Values from experiment

Experiments find that FeWO4 (wolframite, 298 K) has a unit cell of a = 4.732 Å, b = 5.708 Å, c = 4.965 Å.

Experiments find that NaI (Fm-3m, rock salt) has a unit cell of a = 6.475 Å.

Experiments find that Ce (Fm-3m, α, fcc, collapsed phase, below 120 K at 1 atm) has a unit cell of a = 4.85 Å.

Experiments find that Gd2SiO5 (monoclinic P21/c) has a unit cell of a = 9.132 Å, b = 7.063 Å, c = 6.749 Å.